Reported measurements

formula	unit cell (experimental)
KCoF3 (perovskite)	a = 4.07 Å